- RbC48 (stage 4, two-layer repeat): unit cell (measured) c = 31.5 Å
- PbNbS2 (hexagonal intercalate): unit cell (measured) a = 3.343 Å, c = 17.73 Å
- Nd1.333P2Se6 (NaYb[P2S6] type, triclinic cell): unit cell (measured) a = 6.824 Å, b = 7.58 Å, c = 9.61 Å
- GaAs0.65Sb0.35 (film): unit cell (measured) a = 5.81 Å
- Ba2La8(SiO4)6O2 (P63/m, apatite): unit cell (measured) a = 9.77 Å, c = 7.32 Å
- Au (fcc, 298 K): unit cell (measured) a = 4.07 Å
- Nd3Ga5O12 (Ia-3d, garnet): unit cell (measured) a = 12.54 Å
- Y3Fe4.55Si0.45O12 (Ia-3d, garnet): unit cell (measured) a = 12.345 Å
- InYS3 (β, cubic): unit cell (measured) a = 10.65 Å
- Sb2O3 (valentinite): unit cell (measured) a = 4.93 Å, b = 12.48 Å, c = 5.43 Å
- Ag8SnSe6 (β', cubic or pseudocubic cell, symmetry uncertain, 298 K): unit cell (measured) a = 11.07 Å
- CsGa(SO4)2(H2O)12 (Pa-3, β-alum): unit cell (measured) a = 12.419 Å
- LaB6: unit cell (measured) a = 4.145 Å
- Ca1.62Mg0.80Mn0.01Fe0.60Al1.92Cr0.08Ti0.02(SiO4)3 (Ia-3d, powder, garnet, natural crystal, microprobe composition): unit cell (measured) a = 11.649 Å
- SmBa2Cu3O7 (orthorhombic 123 structure, oxygen content 7-δ): unit cell (measured) b = 3.894 Å, c = 11.66 Å
- Rh2Si (PbCl2 type): unit cell (measured) a = 5.408 Å, b = 7.383 Å, c = 3.93 Å
- Zr (Im-3m, β, bcc): unit cell (measured) a = 3.62 Å
- Ni3Sn4 (Ni3Sn4 type): unit cell (measured) c = 5.208 Å
- BiSe (P-3m1): unit cell (measured) a = 4.15 Å, c = 22.84 Å
- K2Th(MoO4)3 (monoclinically distorted scheelite, alternative cell with beta 92 deg): unit cell (measured) a = 16.96 Å, b = 12.135 Å, c = 5.368 Å
- Ni0.88Fe2.12O4: unit cell (measured) a = 8.343 Å
- Pd0.498Au0.250Ag0.252 (homogenized at 1173 K, annealed at 873 K, 298 K): unit cell (measured) a = 3.979 Å
- Bi4Ti3O12 (film, orthorhombic layered perovskite): unit cell (measured) a = 5.421 Å, b = 5.391 Å, c = 32.763 Å
- TiC: unit cell (measured) a = 4.329 Å